Experimental results

## Na1.5SmGeSe4.25 (monoclinic, 100 K)
Experimental results
monoclinic angle β: 103.04 °

## Na3PdF6 (powder, cryolite type)
Experimental results
monoclinic angle β: 91 °